Values from experiment

As measured, Bi1.16NbSe3.03 (misfit layered crystal, EDX composition) is found to have a unit cell of c = 24.18 Å. As measured, KAlSi3O8 (maximum microcline) is found to have a unit cell of a = 8.561 Å, b = 12.966 Å, c = 7.216 Å. KH2PO4 (I-42d, tetragonal, 293 K) was studied experimentally, and its unit cell equals a = 7.452 Å, c = 6.959 Å. As measured, Fe2B (I4/mcm, CuAl2 type (C16)) is found to have a unit cell of a = 5.1 Å, c = 4.24 Å. As measured, BaO (stoichiometric, second camera, 298 K) is found to have a unit cell of a = 5.539 Å. As measured, SnBi4Se7 (trigonal) is found to have a unit cell of c = 39.46 Å. ThCr2Ge2 (I4/mmm, ThCr2Si2 type) was studied experimentally, and its unit cell equals a = 4.11 Å, c = 10.83 Å. As measured, GdFe2 (Fd-3m, MgCu2 type) is found to have a unit cell of a = 7.404 Å. As measured, Er6NiGe2S14 (hexagonal) is found to have a unit cell of a = 9.59 Å, c = 5.857 Å. As measured, Ag2S (argentite, II, cubic, 462 K) is found to have a unit cell of a = 4.87 Å. Ag2Al (P63/mmc, γ, A3) was studied experimentally, and its unit cell equals a = 2.9 Å. As measured, Pa (tetragonal) is found to have a unit cell of a = 3.92 Å, c = 3.23 Å. As measured, NbH2 (Fm-3m, fluorite, 298 K) is found to have a unit cell of a = 4.566 Å. K2CdNi(NO2)6 (J2_1 or related) was studied experimentally, and its unit cell equals a = 10.3 Å. As measured, CdAu (322 K) is found to have a unit cell of a = 3.329 Å. TaCl4 (monoclinic) was studied experimentally, and its unit cell equals a = 12.32 Å, b = 6.82 Å, c = 8.21 Å. As measured, Nb (cubic) is found to have a unit cell of a = 3.301 Å. As measured, ThPdIn (P-62m, Fe2P type, along c) is found to have a unit cell of c = 4.19 Å. Mg2Sn (Fm-3m, antifluorite) was studied experimentally, and its unit cell equals a = 6.75 Å. As measured, Rh8PdS8 (ρ-phase) is found to have a unit cell of a = 9.93 Å. As measured, MnAs (P63/mmc, NiAs type) is found to have a unit cell of a = 3.72 Å, c = 5.7 Å. B13N2 (R-3m, powder, 298 K) was studied experimentally, and its unit cell equals a = 5.458 Å, c = 12.253 Å. KYGeS4 (monoclinic) was studied experimentally, and its unit cell equals a = 6.428 Å, b = 6.641 Å, c = 8.612 Å. As measured, BaNd2Al2B12O25 (P-62m, hexagonal) is found to have a unit cell of a = 4.566 Å, c = 24.92 Å.